{"formula": "Ni", "source": "measured", "Curie temperature [°C]": 358}